Laboratory data

FeCl2(H2O)4 (x component, for Fe) by measurement -> hyperfine field 440 kOe
NiFe0.15Cr1.85O4 (polycrystal, spinel, tetrahedral A site, average field, for Ni) by measurement -> hyperfine field 506 kOe